[measured] FeAs2 (Pnnm, at 700 nm, loellingite, R1, polarised, natural mineral): reflectance = 52.6 %
[measured] Ni (at 700 nm, mainly polished surfaces, 298 K): reflectance = 69 %
[measured] Fe (at 546 nm, native iron mineral, may contain Ni): reflectance = 57.7 %
[measured] Cu (film, at 220 nm, freshly evaporated): reflectance = 40.4 %
[measured] NiTe2 (at 546 nm, melonite, in the basal plane): reflectance = 60.6 %
[measured] Au (film, at 600 nm, freshly evaporated opaque film): reflectance = 91.9 %
[measured] Cu3SbS4 (I-42m, at 546 nm, famatinite, R1, minimum reflectance of bireflectant section, in air): reflectance = 23.8 %
[measured] Al (film, at 400 nm, freshly evaporated mirror coating, 293 K): reflectance = 92.5 %
[measured] Co3Se4 (Fd-3m, at 640 nm, bornhardtite): reflectance = 50.8 %
[measured] V (at 800 nm): reflectance = 60 %
[measured] InAs (at 24000 nm, polished surface): reflectance = 28 %
[measured] Ni (at 700 nm, polished surface, 293 K): reflectance = 67.5 %
[measured] Pd11As2Te2 (Fd-3m, at 470 nm, törnroosite, natural mineral, minor Sn, Sb, Pt): reflectance = 45.4 %
[measured] Pd (film, at 400 nm, evaporated on glass, 293 K): reflectance = 55 %
[measured] Co (at 700 nm, polished surface, 293 K): reflectance = 63.5 %
[measured] Mn7SiO12 (I41/acd, at 700 nm, braunite, R2, higher of two polarised values): reflectance = 19.4 %
[measured] CoAs3 (skutterudite, polished ore mineral, visible light, rounded): reflectance = 53 %
[measured] Pb5Sb4S11 (P21/c, at 640 nm, boulangerite, R1, polarised): reflectance = 36.6 %
[measured] Ag (film, at 10000 nm, normal incidence, mirror coating): reflectance = 99.5 %
[measured] AgAsS2 (C2/c, at 580 nm, smithite, R2, higher polarised reflectance): reflectance = 34.7 %
[measured] Pd3Pb2 (at 440 nm, plumbopalladinite, R2, natural mineral): reflectance = 46.6 %
[measured] Ag (at 650 nm, freshly prepared polished mirror): reflectance = 93.5 %
[measured] PbSb2S4 (at 650 nm, zinkenite, in air; composition reported between PbSb2S4 and Pb6Sb14S27, in the basal plane): reflectance = 35.1 %
[measured] RhNiAs (P4/nmm, at 650 nm, zaccariniite, Cu2Sb type, R2, synthetic): reflectance = 53.9 %